{"formula": "Fe", "source": "experimental", "melting point [°C]": 1540}
{"formula": "Nd2S3 (γ)", "source": "experimental", "melting point [°C]": 2200}